Reported measurements

As measured, W (polycrystal, selective laser melted, 98.5% dense, 0.05 kgf load) is found to have a Vickers hardness of 461 kgf/mm².
As measured, Fe60Ni15P16B6Al3 (amorphous) is found to have a Vickers hardness of 660 kgf/mm².
Pd80Si20 (amorphous) was studied experimentally, and its Vickers hardness equals 430 kgf/mm².
Cu (polycrystal, annealed, commercial copper) was studied experimentally, and its Vickers hardness equals 55 kgf/mm².
CrN (film, HV 0.05 load, coating) was studied experimentally, and its Vickers hardness equals 2065 kgf/mm².
SiC (hexagonal, load 50-1000 g) was studied experimentally, and its Vickers hardness equals 2500 kgf/mm².
As measured, Au0.7Pt0.3 (annealed above 1000 C and quenched) is found to have a Vickers hardness of 120 kgf/mm².
CaSO4(H2O)2 (gypsum) was studied experimentally, and its Vickers hardness equals 35 kgf/mm².
As measured, Zn (polycrystal, wrought rolled unalloyed zinc, typical value, 298 K) is found to have a Vickers hardness of 30 kgf/mm².
As measured, Ag3Sb (dyscrasite, natural mineral, 100 g load) is found to have a Vickers hardness of 167 kgf/mm².
As measured, C (Fd-3m, diamond, natural diamond, microhardness) is found to have a Vickers hardness of 10000 kgf/mm².
CrB2 was studied experimentally, and its Vickers hardness equals 2250 kgf/mm².